## CaAl2Si3O10(H2O)3 (scolecite, calculated from X-ray cell and analysis)
Measured results
density: 2.27 g/cm³

## BeB12 (δ, hexagonal)
Measured results
density: 2.42 g/cm³

## Ag2F (hexagonal)
Measured results
density: 8.57 g/cm³

## Si3N4 (P63, β)
Measured results
density: 3.2 g/cm³

## Mg2Si2O6 (enstatite, orthorhombic)
Measured results
density: 3.21 g/cm³

## MnB (288 K)
Measured results
density: 6.12 g/cm³

## KAlSi2O6 (leucite, specific gravity of mineral)
Measured results
density: 2.45 g/cm³

## Ta2AlC (211 MAX phase, theoretical density from lattice parameters)
Measured results
density: 11.82 g/cm³

## Cu(ClO4)2(H2O)6
Measured results
density: 2.22 g/cm³

## Ga8Sb32S60 (amorphous)
Measured results
density: 4.082 g/cm³

## Tl5Te3 (I4/mcm, Cr5B3 type, X-ray density)
Measured results
density: 9.29 g/cm³

## Ca3Fe2Si3O12 (garnet)
Measured results
density: 3.85 g/cm³

## Np (orthorhombic)
Measured results
density: 20.4 g/cm³

## YVO4 (I41/amd, wakefieldite, synthetic)
Measured results
density: 4.21 g/cm³

## CaCO3 (at 273 or 293 K)
Measured results
density: 2.71 g/cm³

## GaN (hexagonal, 293 K)
Measured results
density: 6.1 g/cm³

## Cr3C2 (orthorhombic, theoretical density)
Measured results
density: 6.66 g/cm³

## Ca6Al2(SO4)3(OH)12(H2O)26 (ettringite, listed as specific gravity)
Measured results
density: 1.8 g/cm³

## Pb6Ag3Sb11S24 (ramdohrite)
Measured results
density: 5.59 g/cm³

## Ar (solid, 4.2 K)
Measured results
density: 1.771 g/cm³

## SiO2 (amorphous, before high-pressure densification)
Measured results
density: 2.22 g/cm³

## AgAuTe4 (sylvanite)
Measured results
density: 8.16 g/cm³

## Ba(OH)2 (specific gravity)
Measured results
density: 4.495 g/cm³

## B10H14 (orthorhombic, 298 K)
Measured results
density: 0.94 g/cm³